Researchers measured Al2O3 (ceramic, α, 99.5% Al2O3 ceramic, at 1 MHz) and found that its static permittivity is 10.6.